Laboratory data

- Si (doped with 1e17 Au per cm3, 300 K): hole mobility (measured) 200 cm²/(V s)
- Tl2GeTe5 (P4/mbm, 2e+19 carriers per cm³, tetragonal, p-type, undoped, Hall, 300 K): hole mobility (measured) 26 cm²/(V s)
- Sb2Te3 (film, 9e+19 carriers per cm³, 60.4% Te, deposited at 180 C, Hall): hole mobility (measured) 28 cm²/(V s)
- Mg2Si (298 K): hole mobility (measured) 70 cm²/(V s)
- SnS (film, 1.4e+15 carriers per cm³, p-type, spray pyrolysis at 350 C): hole mobility (measured) 139 cm²/(V s)
- Bi2Te3 (1.1e+19 carriers per cm³, p-type, in the basal plane, Hall, 300 K): hole mobility (measured) 351 cm²/(V s)
- CdTe (p-type, vapour-grown, high resistivity, 290 K): hole mobility (measured) 82 cm²/(V s)
- GaSe (hexagonal, Bridgman-grown): hole mobility (measured) 45 cm²/(V s)
- Cu2O (Pn-3m, 1.5e+15 carriers per cm³, p-type, Hall): hole mobility (measured) 51 cm²/(V s)
- CeFe4P12 (polycrystal, 1.4e+19 carriers per cm³, filled skutterudite, p-type, hot-pressed, 99% dense): hole mobility (measured) 25 cm²/(V s)
- C (film, diamond, CVD diamond, 293 K): hole mobility (measured) 1200 cm²/(V s)
- Si (highest experimental value, Hall, 300 K): hole mobility (measured) 425 cm²/(V s)